formula, source, unit cell
CoMn2O4 (tetragonally distorted spinel), experimental, "a = 8.1 Å, c = 9.3 Å"
"Pr(Rh0.85Ru0.15)4B4 (I41/acd, LuRu4B4 type)", experimental, "a = 7.54 Å, c = 14.99 Å"
CuSbS2 (wolfsbergite), experimental, "a = 6.01 Å, b = 3.78 Å, c = 14.46 Å"
DyCl3(H2O)6 (298 K), experimental, b = 6.49 Å
Cs2NaBi(NO2)6, experimental, a = 11.17 Å
Sr(PO3)2 (β), experimental, "a = 7.2 Å, b = 7.94 Å, c = 17.4 Å"
"BaTiO3 (tetragonal, 293 K)", experimental, c = 4.04 Å
Fe2C (orthorhombic), experimental, "a = 3.82 Å, b = 4.72 Å"